Values from experiment

Experiments find that Co0.969Mo0.031 (well annealed, 5 wt% Mo, provisional values, 600 K) has a linear thermal expansion coefficient of 12 10⁻⁶/K. Experiments find that Fe (commercial purity, typical value, 298 K) has a linear thermal expansion coefficient of 11.7 10⁻⁶/K.